Measured properties

Measurements on Na5P3O10(H2O)6 (at 589 nm, least principal value) yield a refractive index of 1.4.
By experiment, one obtains for Al (film, at 650 nm, opaque metal layer) a refractive index of 1.1.
By experiment, one obtains for BaCdCl4(H2O)4 (triclinic, visible light, middle principal value) a refractive index of 1.7.
Measurements on SiO2 (amorphous, at 2300 nm, fused silica) yield a refractive index of 1.4.
Measurements on B (at 1000 nm) yield a refractive index of 3.2.
Measurements on CaF2 (polycrystal, at 587.6 nm, hot-pressed, Irtran 3) yield a refractive index of 1.4.
Measurements on Si (Fd-3m, at 1350 nm, diamond) yield a refractive index of 3.5.
By experiment, one obtains for PbZn2(AsO4)2(H2O)2 (at 589 nm, helmutwinklerite, triclinic, greatest principal value) a refractive index of 2.
By experiment, one obtains for SiO2 (amorphous, at 656.3 nm, fused rock crystal) a refractive index of 1.5.
By experiment, one obtains for KCl (Fm-3m, at 200.09 nm, rock-salt) a refractive index of 1.7.
By experiment, one obtains for Si (in transparent region) a refractive index of 3.5.
By experiment, one obtains for Sb2O3 (at 589 nm, 6-coordinate polymorph) a refractive index of 2.3.
By experiment, one obtains for W (at 436 nm) a refractive index of 3.3.
Measurements on Ag (film, at 302.1 nm, evaporated) yield a refractive index of 1.2.
By experiment, one obtains for Si (approximate, infrared) a refractive index of 3.5.
Measurements on Fe3(PO4)2(H2O)8 (at 589 nm, vivianite, single value) yield a refractive index of 1.6.
Measurements on PbF2 (Fm-3m, at 589.593 nm, β, 291.65 K) yield a refractive index of 1.8.
By experiment, one obtains for Mg3Al2(SiO4)3 (Ia-3d, at 589 nm, pyrope garnet, end-member value) a refractive index of 1.7.
By experiment, one obtains for As2S3 (amorphous, glass, average index) a refractive index of 2.7.
Measurements on TiO2 (film, at 530 nm, evaporated from Ti3O5, substrate 250 C) yield a refractive index of 2.3.
By experiment, one obtains for NaPO3 (at 589 nm, β, least principal value) a refractive index of 1.5.
By experiment, one obtains for CsFe(SO4)2(H2O)12 (at 589 nm, alum) a refractive index of 1.5.
Measurements on Si (long-wavelength limit) yield a refractive index of 3.4.
By experiment, one obtains for Na0.8Ca0.2Al1.2Si2.8O8 (at 589 nm, plagioclase (oligoclase), natural, An20, greatest principal value) a refractive index of 1.5.
By experiment, one obtains for SiO2 (at 4300 nm, quartz, in the basal plane) a refractive index of 1.5.
By experiment, one obtains for SiO2 (at 656 nm, α-quartz, along c) a refractive index of 1.6.
Measurements on Na21Mg(SO4)10Cl3 (at 589 nm, d'ansite, synthetic) yield a refractive index of 1.5.
Measurements on K2Ca(CO3)2 (at 589 nm, bütschliite, along c) yield a refractive index of 1.5.
By experiment, one obtains for NaCoF3 (at 589 nm) a refractive index of 1.5.
Measurements on LiI (activated scintillator) yield a refractive index of 1.9.
By experiment, one obtains for NaAlSi3O8 (at 589 nm, albite, high-temperature modification, least principal value) a refractive index of 1.5.
By experiment, one obtains for MgAl2O4 (at 589 nm, spinel) a refractive index of 1.7.